{"formula": "Fe0.95O (cubic)", "source": "experimental", "melting point [K]": 1640}
{"formula": "BeI2", "source": "experimental", "melting point [K]": 743}
{"formula": "H2 (solid, at 1 atm)", "source": "experimental", "melting point [K]": 14}
{"formula": "HgIn2Se4 (defect chalcopyrite)", "source": "experimental", "melting point [K]": 1100}